compound	static permittivity (measured)
EuO	24
Ba(Zn0.0833Mg0.25Nb0.6667)O3 (ceramic, at microwave frequency)	34
TiO2 (I41/amd, anatase)	37
Sr0.105K0.425Bi0.455TiO3 (ceramic, perovskite, 298 K)	1000
BaTiO3 (P4mm, tetragonal, at 1 kHz, along c, 296 K)	140
LiNbO3 (along 163° Y)	43
MgO (at 60 Hz and 1 kHz, 293 K)	9.7
Pb(Zn0.3017Nb0.6033Ti0.095)O3 (constant stress, poled along the measured direction, at morphotropic phase boundary, along [111])	4300
BaO	33
Ba0.54Sr0.46Ti0.9Ga0.05Ta0.05O3 (ceramic, at 1.73 GHz, 82% dense)	592
Y3Al1.25Fe3.75O12 (garnet)	14
MgO (Fm-3m, NaCl type)	9.1
Ba3CoNb2O9 (ceramic, 1:2 ordered hexagonal perovskite, at microwave frequency, sintered below 1400 C)	32
Ni0.2Ta0.4Ti0.4O2 (ceramic, microwave frequency)	50
SiO2 (α quartz, mechanically free, along c)	4.7
Ba2Ti8.95La0.025Ta0.025O20 (ceramic, microwave)	36